[measured] La1.85Sr0.15Cu0.99Zn0.01O4 (powder): superconducting temperature = 27.9 K
[measured] SnTa3 (Pm-3n, A15, high state of order): superconducting temperature = 8.35 K
[measured] LuB2C2: superconducting temperature = 2.4 K
[measured] Cr2Ru (P42/mnm, sigma): superconducting temperature = 2 K
[measured] YBa2Cu3O7 (123): superconducting temperature = 95 K
[measured] CeCu2Si2 (approximate value): superconducting temperature = 0.5 K
[measured] Al (film, 650 Å getter-sputtered film, deposited at 300 C): superconducting temperature = 1.25 K
[measured] PdSn (Pnma, B31): superconducting temperature = 0.41 K